Experimental results

Mo (at STP) by measurement -> thermal conductivity 140 W/(m K)
CaYAlO4 (undoped, along c) by measurement -> thermal conductivity 3.3 W/(m K)
RhAs3 (skutterudite, 300 K) by measurement -> thermal conductivity 10 W/(m K)
H2 (solid, parahydrogen with low orthohydrogen content, smoothed recommended values, 10 K) by measurement -> thermal conductivity 1.58 W/(m K)
Pt (Fm-3m, fcc) by measurement -> thermal conductivity 69.1 W/(m K)
BaSi2 (293 K) by measurement -> thermal conductivity 1.55 W/(m K)
HgTe0.2Se0.8 (F-43m, polycrystal, zincblende, lattice part, 293 K) by measurement -> thermal conductivity 0.74 W/(m K)
Al2O3 (400 K) by measurement -> thermal conductivity 26 W/(m K)
Cu0.706Zn0.294 (600 K) by measurement -> thermal conductivity 149 W/(m K)
GaAs (2e+16 carriers per cm³, n-type, carrier density at 77 K, 300 K) by measurement -> thermal conductivity 58 W/(m K)
TiO2 (1273 K) by measurement -> thermal conductivity 3.4 W/(m K)
Al (A5L conductor grade, 333.15 K) by measurement -> thermal conductivity 205 W/(m K)
TiC (Fm-3m, ceramic, NaCl type, 293 K) by measurement -> thermal conductivity 24.28 W/(m K)
Sn (tetragonal) by measurement -> thermal conductivity 69 W/(m K)
TiC0.99 (ceramic, 2.9% porosity, 800 K) by measurement -> thermal conductivity 36.5 W/(m K)
PbS (lattice part, natural undoped sample, 300 K) by measurement -> thermal conductivity 2.52 W/(m K)
NaCl (rock salt, pressed at 8000 atm, 83 K) by measurement -> thermal conductivity 18 W/(m K)
Ar (solid, 20 K) by measurement -> thermal conductivity 1.5 W/(m K)
Ga0.025(Sn0.25Pb0.25Mn0.25Ge0.25)0.975Te (total, minimum value, 573 K) by measurement -> thermal conductivity 0.6 W/(m K)
V (bcc, 373 K) by measurement -> thermal conductivity 30.8 W/(m K)
SiC (673 K) by measurement -> thermal conductivity 25.1 W/(m K)
Bi2Te3 (80 K) by measurement -> thermal conductivity 6.4 W/(m K)
FeSi2 (Co-doped, n-type, 800 K) by measurement -> thermal conductivity 4 W/(m K)
Tl2SnTe3 (420 K) by measurement -> thermal conductivity 0.24 W/(m K)